Values from experiment

formula, source, piezoelectric coefficient d16 [pC/N]
Li2SO4(H2O), experimental, -2